Reported measurements

Researchers measured Cu0.698Zn0.302 (polycrystal, for Zn, 973 to 1175 K) and found that its activation energy of diffusion is 164.5 kJ/mol.

Researchers measured Fe (Fm-3m, γ, fcc, for Ni) and found that its activation energy of diffusion is 296.8 kJ/mol.

Researchers measured Zn (for Ga, 513 to 676 K) and found that its activation energy of diffusion is 75.99 kJ/mol.

Researchers measured Pt (14.9 at.% Ni, for Ni, 1320 to 1670 K) and found that its activation energy of diffusion is 181 kJ/mol.

When Ag0.974Tl0.026 (polycrystal, for Tl, 913 to 1073 K) is measured, the activation energy of diffusion is 165 kJ/mol.

Researchers measured Si (applied at 1127 C, for B) and found that its activation energy of diffusion is 333.8 kJ/mol.

When AgBr (for Ag) is measured, the activation energy of diffusion is 93.6 kJ/mol.

When Ni0.568Co0.432 (for Co, 1436 to 1666 K) is measured, the activation energy of diffusion is 262.1 kJ/mol.

When Fe (γ, for Cr, 1173 to 1618 K) is measured, the activation energy of diffusion is 264 kJ/mol.

Researchers measured Fe (γ, interstitial diffusion, for C) and found that its activation energy of diffusion is 138 kJ/mol.

Researchers measured Fe (α, low hydrogen concentration, for H) and found that its activation energy of diffusion is 7.9 kJ/mol.

Researchers measured Au0.49Zn0.51 (β', ordered, for Au, 701 to 923 K) and found that its activation energy of diffusion is 113 kJ/mol.